Experimental results

Researchers measured Ge2.8Sb2Te5.8 (cubic, calculated from lattice parameters) and found that its density is 6.1214 g/cm³. Researchers measured FeAsS (arsenopyrite, average for natural mineral samples) and found that its density is 6.1 g/cm³. Researchers measured AlCl3 (hexagonal, fused solid, 298 K) and found that its density is 2.44 g/cm³. When VO2 (Pnma, paramontroseite, orthorhombic) is measured, the density is 4 g/cm³. Researchers measured MgSO4(H2O)7 (epsomite, calculated from X-ray cell) and found that its density is 1.678 g/cm³. When Eu (cubic) is measured, the density is 5.2434 g/cm³. When Co (rounded value, 298 K) is measured, the density is 8.7 g/cm³. Researchers measured NaBi(MoO4)2 (I-4, scheelite-type, calculated from X-ray cell) and found that its density is 5.713 g/cm³. When (NH4)2MnCl4(H2O)2 (P42/mnm, K2CuCl4(H2O)2 type, tetragonal, 298 to 301 K) is measured, the density is 1.913 g/cm³. Researchers measured Li2PdO2 (orthorhombic) and found that its density is 4.87 g/cm³. Researchers measured Al5(CO3)(OH)13(H2O)5 (scarbroite, directly measured) and found that its density is 2.01 g/cm³. Researchers measured Y2O2S (hexagonal) and found that its density is 4.89 g/cm³. Researchers measured Ca4(SiO4)(SO4)Cl2 (orthorhombic, calculated from X-ray cell) and found that its density is 2.9 g/cm³. When TiO2 (P42/mnm, rutile, specific gravity, mineral) is measured, the density is 4.23 g/cm³. Researchers measured Ag2CO3 (P21, monoclinic) and found that its density is 6.077 g/cm³. When CaCO3 (R-3c, calcite, printed as specific gravity) is measured, the density is 2.71 g/cm³. When RbIO3 is measured, the density is 4.56 g/cm³. When SrO is measured, the density is 5.04 g/cm³. Researchers measured BaS (cubic) and found that its density is 4.25 g/cm³. Researchers measured La2(SO4)3(H2O)8 and found that its density is 2.82 g/cm³. Researchers measured Fe7C3 (P63mc, hexagonal, 300 K) and found that its density is 7.61 g/cm³. Researchers measured P (δ) and found that its density is 2.69 g/cm³. When Ba3Cu2Fe24O41 (Z-type hexaferrite) is measured, the density is 5.37 g/cm³. Researchers measured Cu (solid at melting point, 1357.65 K) and found that its density is 8.32 g/cm³. When Ag0.942Pt0.058 is measured, the density is 11 g/cm³. Researchers measured K3Rh(NO2)6 and found that its density is 2.74 g/cm³. Researchers measured LiNbO3 (R3c, near-stoichiometric composition) and found that its density is 4.635 g/cm³. When CaSO4 (Cmcm, anhydrite, specific gravity) is measured, the density is 3 g/cm³. When Gd2S3 (Pnma) is measured, the density is 6.187 g/cm³. When SrF2 (Fm-3m, fluorite, directly measured, not X-ray density) is measured, the density is 4.25 g/cm³. Researchers measured Tl2SnS3 (monoclinic) and found that its density is 6.34 g/cm³. When MgAl2O4 (spinel) is measured, the density is 3.58 g/cm³.